Reported measurements

CaAl2O4 (at 589 nm, greatest principal value) by measurement -> refractive index 1.7
KI (Fm-3m, rock-salt) by measurement -> refractive index 1.7
Fe (film, at 1500 nm, indicative, varies with preparation) by measurement -> refractive index 3.6
TiO2 (P42/mnm, at 535 nm, rutile, natural crystal, relative to air, along c) by measurement -> refractive index 3
KAlSi3O8 (C2/m, at 589 nm, orthoclase, middle principal value) by measurement -> refractive index 1.5
KH2PO4 (at 213.9 nm, along c, 297.85 K) by measurement -> refractive index 1.5
SrCO3 (Pnma, at 589 nm, strontianite, greatest principal value) by measurement -> refractive index 1.7
LaB3O6 (at 589 nm, greatest principal value) by measurement -> refractive index 1.8
TiO2 (P42/mnm, at 1530 nm, rutile, along c) by measurement -> refractive index 2.7
NH4La(SO4)2(H2O) (at 589 nm, least principal value) by measurement -> refractive index 1.6
Bi12GeO20 (at 1064 nm) by measurement -> refractive index 2.4
HBO2 (P21/c, at 589 nm, monoclinic, HBO2-II, middle principal value) by measurement -> refractive index 1.6
BaTiSi3O9 (at 589 nm, benitoite, greatest principal value) by measurement -> refractive index 1.8
SiO2 (amorphous, at 589 nm, lechatelierite) by measurement -> refractive index 1.5
SrCrO4 by measurement -> refractive index 2
Al2O3 (at 589 nm, trigonal, least principal value) by measurement -> refractive index 1.8